| composition | density [g/cm³], measured |
|---|---|
| FeAsO4(H2O)2 (scorodite, from specific gravity) | 3.27 |
| CsO2 (298 K) | 3.8 |
| Ta2O5 (amorphous) | 7.3 |
| B (T-192 (tetragonal)) | 2.366 |
| GaEr3S6 (Cmc21, orthorhombic) | 5.83 |
| H2O (R-3, ice II, metastable at atmospheric pressure, 110 K) | 1.18 |
| Mn3B7O13Cl (chambersite, orthorhombic) | 3.49 |
| Li2Al2Si3O10 (P6222, high-quartz solid solution) | 2.39 |
| InI (Cmcm, orthorhombic, calculated from crystal structure) | 5.39 |
| Rb4GeP4S12 (monoclinic, calculated from X-ray cell) | 2.669 |
| NH4MgPO4(H2O)6 (struvite, specific gravity) | 1.72 |
| Sn7S2Br10 (hexagonal) | 4.95 |
| PbTe (Fm-3m, cubic) | 8.2459 |
| MnFe2O4 (jacobsite) | 4.95 |
| K2Mo2O7(H2O) (P-1, triclinic, directly measured density) | 3.24 |
| SrC2 (I4/mmm) | 3.2 |